| formula | Debye temperature [K], measured |
|---|---|
| Fe2O3 (measured at about half the Debye temperature) | 660 |
| Er (at 0 K, elastic) | 188 |
| RbI | 122 |
| KBr (from T^3 law near 0 K, calorimetric) | 174 |